Experimental results

Researchers measured SmH3 (fcc metal sublattice, high-pressure phase, extrapolated to zero pressure, pressure derivative fixed at 4) and found that its bulk modulus is 80 GPa. When Fe (P63/mmc, hcp (ε), third-order Birch-Murnaghan fit, high-pressure phase extrapolated to zero pressure, 298 K) is measured, the bulk modulus is 160 GPa. Researchers measured CO2 (I, approximate consensus of widely scattered experimental values, 0 K) and found that its bulk modulus is 8 GPa. Researchers measured NaCl0.495Br0.505 (Fm-3m, rock salt, isothermal, from single-crystal elastic constants, 300 K) and found that its bulk modulus is 21.28 GPa. Researchers measured W (bcc) and found that its bulk modulus is 308 GPa. Researchers measured Cu (300 K) and found that its bulk modulus is 137 GPa. When SiO2 (amorphous, 298 K) is measured, the bulk modulus is 36.3 GPa. Researchers measured MgO (cubic, from single-crystal elastic constants, 573 K) and found that its bulk modulus is 154.3 GPa.